ZnSe (F-43m, sphalerite) | experimental | electron mass 0.18 m_e
Ge (conductivity effective mass) | experimental | electron mass 0.1 m_e
PbTe (band curvature mass, one valley, longitudinal, 298 K) | experimental | electron mass 0.21 m_e
InP (4.2 K) | experimental | electron mass 0.0765 m_e